NdSe2 (P4/nmm, Cu2Sb type) was studied experimentally, and its unit cell equals a = 4.133 Å, c = 8.407 Å.
PdSe (P42/m, tetragonal) was studied experimentally, and its unit cell equals a = 6.72 Å, c = 6.9 Å.
As measured, KAlSi3O8 (triclinic K-feldspar, diagenetic, natural) is found to have a unit cell of a = 8.563 Å.
As measured, Fe (Im-3m, bcc, 298 K) is found to have a unit cell of a = 2.85 Å.
FeAs2 (loellingite, 298 K) was studied experimentally, and its unit cell equals b = 5.979 Å.
As measured, Ba3MgNb2O9 (ceramic, hexagonal perovskite, 298 K) is found to have a unit cell of a = 5.776 Å, c = 7.089 Å.
As measured, ScNi2B2C (I4/mmm, metastable phase, 298 K) is found to have a unit cell of c = 10.68 Å.
As measured, Ag2Pb5Sb8S18 (fizélyite) is found to have a unit cell of a = 13.14 Å, b = 19.23 Å, c = 8.72 Å.
As measured, BaCr3Fe9O19 (P63/mmc, ceramic, M-type hexagonal) is found to have a unit cell of a = 5.846 Å, c = 22.911 Å.
As measured, Cd3(PO4)2 (β') is found to have a unit cell of a = 9.221 Å, b = 10.335 Å, c = 24.9 Å.
As measured, NaMo6S8 (R-3, rhombohedral, hexagonal axes) is found to have a unit cell of a = 9.22 Å, c = 11.34 Å.
NdPt2 (Fd-3m, C15 Cu2Mg type) was studied experimentally, and its unit cell equals a = 7.694 Å.
Pb6Bi2S9 (heyrovskyite) was studied experimentally, and its unit cell equals a = 13.705 Å, b = 31.194 Å, c = 4.121 Å.
As measured, Yb3Ni13B2 (P6/mmm, 298 K) is found to have a unit cell of a = 4.907 Å, c = 10.838 Å.
As measured, CoAgPO4 is found to have a unit cell of a = 9.516 Å, b = 5.574 Å, c = 6.572 Å.
As measured, AlAs (F-43m, zincblende, 298 K) is found to have a unit cell of a = 5.62 Å.